Values from experiment

| formula | refractive index, experimental |
|---|---|
| NaCa2Mg5Si7BO22F2 (at 589 nm, least principal value) | 1.588 |
| GaN (cubic, extrapolated to infinite wavelength) | 2.312 |
| Pb2Mn2Si2O9 (at 589 nm, kentrolite, least principal value) | 2.1 |
| NaOCN (R3m, at 589 nm, F5_1 type, in the basal plane) | 1.389 |
| Al2O3 (approximate) | 1.77 |
| MgSiF6(H2O)6 (at 486 nm, in the basal plane) | 1.3473 |
| Al2O3 (at 643 nm, sapphire) | 1.765 |
| Pb2CuCl2(OH)4 (diaboleite) | 1.98 |
| Na2Zn(SO4)2(H2O)4 (at 589 nm, middle principal value) | 1.511 |
| K3Cu(CN)4 (R32, at 589 nm, along c) | 1.547 |
| Na7K3Mg2(SO4)6(NO3)2(H2O)6 (at 589 nm, humberstonite, along c) | 1.436 |
| CsI (at 2000 nm) | 1.74 |
| NaNH4SO4(H2O)2 (at 632.8 nm, lecontite, phase I, along c, 296 K) | 1.4386 |
| ZnSe (polycrystal, at 10600 nm, Intran 4) | 2.4034 |
| KH2PO4 (at 2000 nm, in air, in the basal plane) | 1.46 |
| CaF2 (at 157.6 nm, 293 K) | 1.559 |
| YAlO3 (at 1060 nm, perovskite, along b) | 1.9118 |
| SiO2 (at 546.1 nm, in the basal plane, 300 K) | 1.546 |
| Zn2PO4OH (at 589 nm, least principal value) | 1.66 |
| NiCe(NO3)6(H2O)8 (at 589 nm, least principal value) | 1.579 |
| MnSeO3(H2O)2 (P21/c, at 589 nm, monoclinic, greatest principal value) | 1.72 |
| CdGeAs2 (at 2400 nm, in the basal plane) | 3.5973 |
| Th(SO4)2(H2O)8 (P21/c, at 589 nm) | 1.5168 |
| Ca5(PO4)3Cl (at 589 nm, chlorapatite, natural mineral, yellow, Japan, in the basal plane) | 1.658 |
| CaHPO4(H2O)2 (at 589 nm, monoclinic, middle principal value) | 1.544 |
| CaSO4 (at 486 nm, anhydrite, greatest principal value) | 1.6187 |
| MgF2 (mid-visible, 500-550 nm, bulk) | 1.4 |
| SiO2 (at 589 nm, low cristobalite (α), tetragonal, along c) | 1.482 |
| ZnSe (film, at 600 nm, evaporated, substrate at 250 C) | 2.71 |
| GdCl3(H2O)6 (at 589.3 nm, monoclinic, middle principal value) | 1.57 |
| TeO2 (at 488 nm, in the basal plane) | 2.332 |
| Pr2O2SO4 (at 589 nm, least principal value) | 1.826 |